Laboratory data

compound	activation energy of diffusion (lab-measured) [eV]
PbSe (1e+18 carriers per cm³, for Fe)	1.62
HfO2 (film, monoclinic, bulk cation diffusion, ALD film with constant non-equilibrium cation vacancy concentration, for cation)	2.1
SiO2 (amorphous, fused quartz, isotope 22Ne, for Ne, 713 to 1258 K)	0.49175
Fe (dilute, for C, 1184 to 1665 K)	1.4452
Si (interstitial oxygen, for O, 623 to 1573 K)	2.53
Nb (for C, 2193 to 2613 K)	1.6392
Th (α, for Th)	3.3217
Si (substitutional diffusion, intrinsic, for Si)	4.76
In0.72Ga0.28As0.6P0.4 (film, effective, from diffusion depth squared over time, undoped layer, Zn-saturated ampoule source, for Zn, 698 to 798 K)	1.6
Nb (Im-3m, bcc, self-diffusion, component assigned to monovacancy mechanism, for Nb)	4.11
Si (substitutional mechanism, for Sb)	3.98
Si (for Er)	5.1
Cu2O (pO2^0.4 dependence, for O)	1.5474
Zn (for Zn, along c)	0.994
NbC0.97 (for C, 2473 to 3073 K)	4.4231
Si (near 1100 C, for Al)	3.2